Experimental results

According to lab measurements, ZrC has a unit cell of a = 4.69 Å. In the laboratory, InP (F-43m, zincblende, 156 K) shows a unit cell of a = 5.87 Å. According to lab measurements, BeO (P63mc, wurtzite, 1298 K) has a unit cell of a = 2.72 Å, c = 4.43 Å. In the laboratory, CdKP3O9 (benitoite type) shows a unit cell of a = 6.78 Å, c = 10.15 Å. According to lab measurements, H2Sb2O6(H2O) (Fd-3m, cubic) has a unit cell of a = 10.37 Å. In the laboratory, Na2MoTe4O12 shows a unit cell of a = 17.34 Å, b = 5.83 Å, c = 11.27 Å. In the laboratory, Yb(Ti0.5Mo0.5)O4 (I41/a, scheelite) shows a unit cell of a = 5.05 Å. In the laboratory, Zr5Si3 (hexagonal) shows a unit cell of c = 5.56 Å. In the laboratory, Rh17S15 (Pm-3m, prassoite) shows a unit cell of a = 9.91 Å. In the laboratory, Bi2Pb0.3Sr2Ca2Cu2.6Co0.4O10.2863 (ceramic, Bi-2223, orthorhombic, nominal composition, sample 69% Bi-2223 with Bi-2212, sintered at 830 C) shows a unit cell of a = 5.45 Å, b = 5.46 Å, c = 37.27 Å. According to lab measurements, VO(H2PO4)2 (P4/ncc) has a unit cell of a = 8.95 Å, c = 7.96 Å. In the laboratory, CeMn2Si2 (I4/mmm, powder, ThCr2Si2 type) shows a unit cell of a = 4.01 Å, c = 10.52 Å.